compound & method & hole mobility [cm²/(V s)] \\
\hline
Cu2O (polycrystal, 4e+14 carriers per cm³, layer made by oxidising Cu sheet in air at 1000 C) & experiment & 90 \\
Ge (intrinsic, nominal value, 298 K) & experiment & 1900 \\